formula, source, magnetic anisotropy constant [MJ/m³]
"Y1.2Lu0.5Sm0.4Ca0.9Ge0.9Fe4.1O12 (Ia-3d, film, garnet, uniaxial growth-induced Ku, (111) epitaxial film, along [111])", experimental, 0.0023
"Mn0.91Co0.094Fe1.97O4 (K1, 290 K)", experimental, 0.00373
"Fe3O4 (magnetite, K1)", experimental, -0.013
"SmFe11Ti (I4/mmm, ThMn12 type, 298 K)", experimental, 4.9
"La0.06Lu0.39Y1.52Pb0.01Ca1.02Ge1.02Fe3.97Pt0.01O12 (film, garnet, uniaxial Ku, mainly stress-induced, as-grown epitaxial film on Gd3Ga5O12, 298 K)", experimental, 0.0005942
"BaZn1.5Fe16.5O27 (W-type, K1, 293 K)", experimental, 0.21
"Fe3O4 (cubic, 298 K)", experimental, -0.0118
Mn0.40Ni0.20Fe2.40O4 (295 K), experimental, -0.0039
"NiMnO3 (ilmenite, uniaxial constant K1' of hexagonal crystal, 298 K)", experimental, -0.26
"Fe0.15Co0.25Ni0.6 (K1, 653 K)", experimental, -0.0003
Ni49.8Mn29.6Ga20.6 (NM martensite), experimental, -0.222
"Fe (bcc, first cubic anisotropy constant, 293 K)", experimental, 0.048
"BaNi0.5ZnFe16.5O27 (W-type hexaferrite, 300 K)", experimental, 0.16
"Co (uniaxial Ku, 300 K)", experimental, 0.45
"Co (hexagonal, K1' in K1' sin^2 + K2' sin^4 expansion, uniaxial, 298 K)", experimental, 0.41
"Fe (K1, cubic, 298 K)", experimental, 0.045
"Ni2MnGa (14M martensite, between c and a axes, nominal composition)", experimental, 0.16
"Co (Fm-3m, film, fcc, K1, average of two films)", experimental, -0.057
"Fe (cubic, K1, 298 K)", experimental, 0.048
"SmFe11Ti (I4/mmm, ThMn12 type, 298 K)", experimental, 4.8
"MnTi0.44Fe1.56O4 (K1, 4.35 K)", experimental, 0.37
Sr2FeMoO6 (tetragonal double perovskite), experimental, 0.028
"Fe2O3 (powder, γ, inverse spinel, magnetocrystalline)", experimental, -0.0046
"Mn1.54Ga (P4/mmm, film, L1_0, uniaxial Ku, on MgO (001), 300 K)", experimental, 1.5
Co1.1Fe1.9O4 (298 K), experimental, 0.18
"Y3Fe5O12 (K1, doped with 0.40 wt% Ru and 0.30 wt% Zn, 295 K)", experimental, 0.0021
"Ni (Fm-3m, fcc, K1, 298 K)", experimental, -0.00426
"Ni0.7885Fe0.1993Mo0.0122 (K1, quenched, 298 K)", experimental, -0.00014
"MnBi (P63/mmc, NiAs type, K1, easy axis c, 293 K)", experimental, 0.89
"Fe2.32Ti0.68O4 (titanomagnetite, K1, 290 K)", experimental, 0.0018
"Y3Fe5O12 (garnet, 298 K)", experimental, -0.00062
"Y3Fe5O12 (garnet, 4.2 K)", experimental, -0.0025